Laboratory data

composition	heat capacity (lab-measured) [J/(mol K)]
Si (n-type, 300 K)	20
NiO (295.94 K)	44
PuF4	121
CaCl2(H2O)6	320
Bi (mean over 0-100 C, 273 to 373 K)	26
ZnS (F-43m, sphalerite, 298.15 K)	45
U (base-centred orthorhombic, 293 K)	28
Eu (298 K)	27
Zn (mean over 0-100 C, 273 to 373 K)	25
EuBr3 (Cmcm, orthorhombic, 298.15 K)	111
LiB3O5 (298 K)	126
TaC0.84 (ordered carbon vacancies, 300 K)	36
Ti (P63/mmc, α (hcp, A3), 298.15 K)	25
Ta (298 K)	26
Sr (298 K)	26
V2O3 (R-3c, α-Al2O3 type (trigonal), 298 K)	104
MnO2 (273 K)	53
La (from polynomial fit to data, 298.15 K)	26
ZnS (F-43m, sphalerite, mean over 0-100 C, 273 to 373 K)	46
Cr (bcc, 298 K)	24
CaMoO4 (298 K)	114
MgSiO3 (enstatite, 298 K)	81
LiF (from polynomial fit to data, 298.15 K)	42
CaCO3 (Pnma, aragonite, 298 K)	82